Values from experiment

Al (polycrystal, 99.99% Al, annealed, 293 K) | experimental | resistivity 2.67 μΩ cm
Al (99.5% Al, soft, 293 K) | experimental | resistivity 2.78 μΩ cm
CrSi | experimental | resistivity 250 μΩ cm
CoSi2 (polycrystal, approximate value, 300 K) | experimental | resistivity 14 μΩ cm
Fe33Zr67 (amorphous, metallic glass) | experimental | resistivity 168 μΩ cm
LaO (Fm-3m, NaCl type, 300 K) | experimental | resistivity 270 μΩ cm
Pu (ε, high-temperature phase) | experimental | resistivity 114 μΩ cm
Tb (ideal, residual resistivity subtracted, 250 K) | experimental | resistivity 108 μΩ cm
La (P63/mmc, dhcp) | experimental | resistivity 61 μΩ cm
Fe (293 K) | experimental | resistivity 10.5 μΩ cm
Mo (80 K) | experimental | resistivity 0.482 μΩ cm
VN | experimental | resistivity 81 μΩ cm
Ta (near room temperature, 298 K) | experimental | resistivity 13.5 μΩ cm
Al (hard-rolled conductor material) | experimental | resistivity 3.03 μΩ cm
Nb (298 K) | experimental | resistivity 14 μΩ cm
Au (DC conductivity) | experimental | resistivity 2.44 μΩ cm